Laboratory data

Experiment gives Y (polycrystal, α, for Ag, 1178 to 1453 K) a diffusion prefactor D0 of 0.0054 cm²/s.
Experiment gives Si (for B, 1173 to 1473 K) a diffusion prefactor D0 of 0.76 cm²/s.
Experiments find that Fe0.9813Si0.0187 (polycrystal, for Fe, 1073 to 1373 K) has a diffusion prefactor D0 of 76.7 cm²/s.
Experiments find that Cr (Im-3m, bcc, for Cr) has a diffusion prefactor D0 of 970 cm²/s.
Experiment gives Mg (polycrystal, extruded, high purity, for Mg, 741 to 900 K) a diffusion prefactor D0 of 1 cm²/s.
Experiment gives Pb (for Sn) a diffusion prefactor D0 of 4.1 cm²/s.
Experiments find that Nb (for O, 323 to 2273 K) has a diffusion prefactor D0 of 0.0147 cm²/s.
Experiments find that KCl (Fm-3m, NaCl structure, for K, 943 to 1023 K) has a diffusion prefactor D0 of 1.5 cm²/s.
Experiments find that Si (apparent diffusivity, from decay of electrically active substitutional Ni, for Ni) has a diffusion prefactor D0 of 0.013 cm²/s.
Experiments find that Cr (for Cr) has a diffusion prefactor D0 of 970 cm²/s.
Experiments find that Si (for Cr) has a diffusion prefactor D0 of 0.01 cm²/s.
Experiment gives MgO (for Mg, 1723 to 2025 K) a diffusion prefactor D0 of 1.2e-05 cm²/s.